Measurements on PdH (298 K) yield a pressure derivative of the bulk modulus of 4.8.